Laboratory data

composition, source, saturation magnetisation [T]
Ba2Co2Fe12O22 (Y-type hexaferrite), experimental, 0.233
Ni0.647Fe0.335Mo0.018 (3Mo-65Ni-Fe wt%), experimental, 1.25
"Y2.35Eu0.65Ga1.2Fe3.8O12 (film, nominal composition, epitaxial garnet film)", experimental, 0.016
"Fe0.22Ni0.78 (saturation flux density, 300 K)", experimental, 1.08
Fe3O4, experimental, 0.578
"Fe (Im-3m, bcc)", experimental, 2.187
Fe3C (298 K), experimental, 1.37
"Co (hexagonal, 298 K)", experimental, 1.78
Y3Al1.25Fe3.75O12 (garnet), experimental, 0.02
"Y2.7Sm0.3Fe3.8Ga1.2O12 (film, garnet)", experimental, 0.0128
"Ni (polycrystal, commercial purity, 99.4% Ni, 293 K)", experimental, 0.61
"Mg0.75Zn0.1Mn0.45Fe1.7O4 (ceramic, saturation induction Bs of sintered core)", experimental, 0.225
Fe4N (γ'), experimental, 1.8
"Ni (99% pure, extrapolated to infinite field)", experimental, 0.615
Sm2Fe17N2.3 (298 K), experimental, 1.54
"Ba2Co2Fe12O22 (Y-type hexaferrite, 298 K)", experimental, 0.232
"Fe2O3 (R-3c, α (hematite, corundum type), weak ferromagnetism of canted antiferromagnet, approximate)", experimental, 0.00302
"Ba2Mg2Fe12O22 (Y-type hexaferrite, 298 K)", experimental, 0.15
Fe3Al (293 K), experimental, 1.1
Ba2Ni2Fe12O22 (hexagonal ferrite), experimental, 0.16
"Gd3Fe5O12 (Ia-3d, garnet, 298 K)", experimental, 0.0056
Pd0.983Fe0.017 (extrapolated to 0 K), experimental, 0.141
"Fe0.512Ni0.488 (50Fe-50Ni by weight, hydrogen annealed)", experimental, 1.6
"Fe2O3 (R-3c, hematite (α), approximate, weak ferromagnetism)", experimental, 0.00314
"Ni0.5Zn0.5Al0.8Fe1.2O4 (Fd-3m, spinel)", experimental, 0.14
Ni50.4Mn27.2Ga22.5 (10M martensite), experimental, 0.662
Ba3Co2Fe24O41 (Z-type hexaferrite), experimental, 0.34
"CoFe2O4 (Fd-3m, film, spinel, PLD film on MgO (100), grown at 800 °C)", experimental, 0.537
"Fe (polycrystal, 99.95% purified iron sheet, annealed)", experimental, 2.15
BaFe12O19, experimental, 0.459
Co79Cr10.6Zr10.4 (amorphous), experimental, 0.67
"Ni0.438Fe0.562 (45 wt% Ni permalloy, 298 K)", experimental, 1.6